Laboratory data

formula	unit cell (lab-measured)
ErMg2 (P63/mmc, MgZn2 type (C14))	a = 6 Å, c = 9.7 Å
SrLaGa3O7 (gehlenite type, tetragonal, slightly off-stoichiometric Czochralski crystal)	a = 8.06 Å, c = 5.34 Å
CsCdBr3 (P63/mmc, hexagonal)	a = 7.681 Å, c = 6.726 Å
Fe2TiO5 (monoclinic, V3O5 type)	a = 10.101 Å, b = 5.037 Å, c = 7.024 Å